| Material | Eg (eV) |
|---|---|
| Cs2SnS14 | 2.44 |
| Li2SrSiS4 | 3.94 |
| SrZnGeS4 | 3.63 |
| BiCuSO | 1.07 |